Laboratory data

[measured] Fe (at 0 K): spin-wave stiffness = 280 meV Å²
[measured] Ni (D0, low-temperature limit): spin-wave stiffness = 362 meV Å²